Experiments find that HCl (Solid II) has a heat of fusion of 1.992 kJ/mol.

Experiment gives Rn a heat of fusion of 3.25 kJ/mol.